Laboratory data

Task: give the experimental result for InAlMgO4 (R-3m, (1,1)-type).
Answer: unit cell c = 25.66 Å

Task: give the experimental result for NbB2 (P6/mmm, C32).
Answer: unit cell a = 3.09 Å, c = 3.31 Å

Q: What unit cell has been measured for BaNiO3 (P63/mmc, 2H-BaNiO3 type)?
A: a = 5.629 Å, c = 4.811 Å.

Q: What unit cell has been measured for Ag3.4Hg2.3GeSe6 (δ-phase, cubic)?
A: a = 10.777 Å.

Task: give the experimental result for PbUO4 (Fm-3m, fluorite type).
Answer: unit cell a = 5.6 Å

Q: What unit cell has been measured for NaDy(MoO4)2 (I41/a, scheelite)?
A: a = 5.208 Å.

Task: give the experimental result for TaC (Fm-3m, NaCl type).
Answer: unit cell a = 4.455 Å

Task: give the experimental result for Zr2InN (P63/mmc).
Answer: unit cell a = 3.27 Å, c = 14.83 Å

Task: give the experimental result for KMgCl3(H2O)6 (carnallite).
Answer: unit cell a = 9.6 Å, b = 16.14 Å, c = 22.52 Å

Task: give the experimental result for Ba0.9K0.1BiO3 (powder, orthorhombic perovskite, Ibmm, 300 K).
Answer: unit cell a = 6.158 Å, b = 6.126 Å, c = 8.657 Å

Task: give the experimental result for Ca12Al14O33 (I-43d, mayenite).
Answer: unit cell a = 11.99 Å

Task: give the experimental result for TiO2 (I41/amd, anatase).
Answer: unit cell a = 3.793 Å, c = 9.512 Å

Task: give the experimental result for (SnSe)1.15VSe2 (film, VSe2 sublattice of misfit layer compound).
Answer: unit cell a = 3.414 Å

Task: give the experimental result for Y2Si2O7 (δ, Pnam setting).
Answer: unit cell a = 13.655 Å, b = 5.016 Å, c = 8.139 Å

Q: What unit cell has been measured for CsClO4 (H0_5 type (cubic), 513 K)?
A: a = 7.99 Å.

Task: give the experimental result for Tl9.05Sn0.95Te6 (tetragonal).
Answer: unit cell a = 8.842 Å, c = 13.011 Å

Task: give the experimental result for ScH0.15 (300 K).
Answer: unit cell a = 3.321 Å, c = 5.286 Å

Q: What unit cell has been measured for NpAsSe (P4/nmm, ZrSiS type)?
A: a = 3.972 Å, c = 8.584 Å.

Task: give the experimental result for DyAuSn (P63/mmc, powder, CaIn2 type).
Answer: unit cell a = 4.63 Å, c = 7.36 Å

Task: give the experimental result for B2O3 (P31, trigonal B2O3 I).
Answer: unit cell a = 4.337 Å, c = 8.34 Å

Q: What unit cell has been measured for Pr6Si4S17 (triclinic)?
A: a = 8.902 Å, b = 9.934 Å, c = 14.206 Å.

Q: What unit cell has been measured for Co3V2O8 (orthorhombic)?
A: a = 8.3 Å, b = 11.5 Å, c = 6.03 Å.

Task: give the experimental result for AuSn (P63/mmc, NiAs type).
Answer: unit cell a = 4.32 Å, c = 5.53 Å

Task: give the experimental result for LiGaSe2.
Answer: unit cell a = 6.832 Å

Task: give the experimental result for Re6Zr (I-43m, A12).
Answer: unit cell a = 9.698 Å

Task: give the experimental result for La1.85Sr0.15CuO4 (I4/mmm, tetragonal, 300 K).
Answer: unit cell c = 13.226 Å

Task: give the experimental result for MnSb0.5Fe0.5O3 (R-3, melanostibite, ilmenite type).
Answer: unit cell a = 5.226 Å, c = 14.325 Å

Task: give the experimental result for Bi4Cu4S9 (Pbnm setting).
Answer: unit cell a = 11.589 Å, b = 32.05 Å, c = 3.951 Å

Task: give the experimental result for Pt2Mo.
Answer: unit cell a = 2.765 Å, b = 8.296 Å, c = 3.938 Å

Q: What unit cell has been measured for ScSb (Fm-3m, NaCl type)?
A: a = 5.852 Å.

Task: give the experimental result for Ba8Cu5Si18Ge23 (Pm-3n, type-I clathrate, 298 K).
Answer: unit cell a = 10.53 Å

Task: give the experimental result for Nb0.75Mo0.25Se2 (P63/mmc, 2Ha-NbS2 type).
Answer: unit cell a = 3.398 Å, c = 12.644 Å